Laboratory data

compound	thermal conductivity (measured) [W/(m K)]
Be (160 K)	390.7
Y3Al5O12 (ceramic, 1.1% Nd-doped, transparent ceramic, 473 K)	6.8
UN (fcc, 298 K)	14.6
Mn (800 K)	12